MnO2 (I4/m, α) | experimental | unit cell a = 9.784 Å
LaOCl (P4/nmm, PbFCl type) | experimental | unit cell a = 4.11 Å, c = 6.87 Å